Experimental results

Ge (acceptor, for Tl) was studied experimentally, and its defect level above the valence band equals 13.43 meV. Ge (acceptor, Au0 level, for Au, 20 to 300 K) was studied experimentally, and its defect level above the valence band equals 160 meV. As measured, GaAs0.62P0.38 (acceptor, for Be) is found to have a defect level above the valence band of 35 meV. ZnSe (acceptor, for Na) was studied experimentally, and its defect level above the valence band equals 102 meV. SiC (R3m, 15R, acceptor, hexagonal-like site, for Ga) was studied experimentally, and its defect level above the valence band equals 300 meV. ZnSe (acceptor, approximate value, unstrained ZnSe, for Ag) was studied experimentally, and its defect level above the valence band equals 431 meV. Ge (acceptor, dislocation-free ultrapure Ge, for divacancy-hydrogen complex (V2H)) was studied experimentally, and its defect level above the valence band equals 80 meV. ZnO (film, acceptor, activation energy, compensation ratio 0.8, for N) was studied experimentally, and its defect level above the valence band equals 100 meV. As measured, GaN (P63mc, wurtzite, acceptor, approximate, for Mg) is found to have a defect level above the valence band of 200 meV. GaSb (doubly ionizable acceptor, first ionization state, for native lattice defect, 2 K) was studied experimentally, and its defect level above the valence band equals 34.5 meV. CuInTe2 (acceptor, approximate value, for Te vacancy) was studied experimentally, and its defect level above the valence band equals 15 meV. As measured, Al0.2Ga0.8As (film, Cu-related hole trap, apparent activation energy, LPE, for Cu) is found to have a defect level above the valence band of 520 meV. As measured, GaP (acceptor, isolated, approximate, for Zn) is found to have a defect level above the valence band of 70 meV. As measured, SiC (P63mc, 6H, acceptor, k2 site, for Al) is found to have a defect level above the valence band of 290 meV. As measured, GaP (for Cr) is found to have a defect level above the valence band of 1200 meV. As measured, InSb (F-43m, zincblende, acceptor, for Cd) is found to have a defect level above the valence band of 9.86 meV.